Laboratory data

According to lab measurements, Bi2Sr2Ca0.9Y0.1Cu2O8.23 (orthorhombic) has a superconducting temperature of 90 K.

According to lab measurements, NbReHfZrTi (bcc, arc melted, nominal composition) has a superconducting temperature of 5.3 K.

In the laboratory, Cu2Mo6O2S6 (hR15 (Mo6PbS8 type)) shows a superconducting temperature of 9 K.

According to lab measurements, La1.48Nd0.4Sr0.12CuO4 (charge stripe ordering) has a superconducting temperature of 6.7 K.

According to lab measurements, WRe (tetragonal) has a superconducting temperature of 5.2 K.

According to lab measurements, V2Zr (rhombohedral) has a superconducting temperature of 8 K.

According to lab measurements, Ba0.63K0.37BiO3 (Pm-3m, cubic) has a superconducting temperature of 32 K.

According to lab measurements, Mo70Si20B10 (amorphous) has a superconducting temperature of 6.8 K.

In the laboratory, Nb3Al0.8Ga0.2 (Pm-3n, A15) shows a superconducting temperature of 19.5 K.

According to lab measurements, HoBa2Cu3O7 (ceramic, intragrain, oxygenated at 1 bar, oxygen content 7-delta above 6.8) has a superconducting temperature of 92.4 K.

In the laboratory, Pb0.75Bi0.25 (amorphous, film) shows a superconducting temperature of 6.9 K.

According to lab measurements, La1.6Sr0.4CaCu2O6 has a superconducting temperature of 60 K.

According to lab measurements, YBa2Cu3O7 (ceramic, orthorhombic, resistive onset, not midpoint) has a superconducting temperature of 93 K.

In the laboratory, Na2Cs0.93C60 (Pa-3) shows a superconducting temperature of 9.6 K.

According to lab measurements, HfN0.989 has a superconducting temperature of 6.6 K.

In the laboratory, Zr (hcp) shows a superconducting temperature of 0.61 K.

According to lab measurements, Nb0.2Ta0.2Ti0.2Zr0.2Si0.2V0.2 (bcc) has a superconducting temperature of 4.3 K.

In the laboratory, Bi2Sr1.5Ca1.5Cu2O8.22 (orthorhombic) shows a superconducting temperature of 73 K.

According to lab measurements, W (film, vapour-quenched disordered film, not bulk) has a superconducting temperature of 3.5 K.

In the laboratory, Th shows a superconducting temperature of 1.38 K.

According to lab measurements, Sm0.95La0.05FeAsO0.85F0.15 (ZrCuSiAs type) has a superconducting temperature of 57.3 K.

In the laboratory, La1.92Sr0.08CuO4 (orthorhombic, excess oxygen, hole concentration 0.15, prepared in 1 bar O2) shows a superconducting temperature of 35 K.

According to lab measurements, HgBa2Ca5Cu6O15 (Hg-1256, highest reported, optimized doping, nominal oxygen content) has a superconducting temperature of 107 K.

In the laboratory, DyMo6S8 (Chevrel phase) shows a superconducting temperature of 2.05 K.